Experimental results

Al (from single-crystal elastic constants, 773.2 K) | experimental | bulk modulus 60 GPa
Ti (polycrystal, 293 K) | experimental | bulk modulus 108 GPa
Fe (polycrystal, electrolytic) | experimental | bulk modulus 168 GPa
P (black) | experimental | bulk modulus 30 GPa
C (graphite, 298 K) | experimental | bulk modulus 34 GPa
ScAlO3 (Pnma, GdFeO3-type perovskite, isothermal, from high-pressure compression) | experimental | bulk modulus 218 GPa
CaO | experimental | bulk modulus 116 GPa
ZnO (P63mc, wurtzite, average computed from measured stiffnesses) | experimental | bulk modulus 143 GPa
MnF2 (P42/mnm, rutile, adiabatic, Hill average of single-crystal constants, 293 K) | experimental | bulk modulus 89 GPa
C (amorphous, amorphous carbon) | experimental | bulk modulus 11 GPa
TiCr2 (P63/mmc, C14) | experimental | bulk modulus 159 GPa
Li2S (anti-PbCl2 type) | experimental | bulk modulus 137 GPa
CaSO4 (anhydrite, adiabatic) | experimental | bulk modulus 56 GPa
Al2SiO5 (Pnma, sillimanite, approximate value, isothermal) | experimental | bulk modulus 170 GPa
SiC | experimental | bulk modulus 234 GPa
Ge10Se90 (amorphous, 293 K) | experimental | bulk modulus 10 GPa
RbCl | experimental | bulk modulus 17 GPa
RhSb3 (Im-3, powder, skutterudite, Birch fit below 10 GPa, B0' fixed at 6, 298 K) | experimental | bulk modulus 95 GPa
Al2O3 (sapphire) | experimental | bulk modulus 236 GPa
K0.82Na0.18AlSi3O8 (sanidine, isothermal, K' fixed at 4) | experimental | bulk modulus 52 GPa
CuInSe2 (I-42d, chalcopyrite) | experimental | bulk modulus 62 GPa
Cu (0 K) | experimental | bulk modulus 142 GPa
Tc (P63/mmc, polycrystal, hcp, 298 K) | experimental | bulk modulus 278 GPa
Ti0.7263Nb0.2041Ta0.0349Zr0.0346 (Im-3m, β (bcc), composition converted from wt%) | experimental | bulk modulus 111 GPa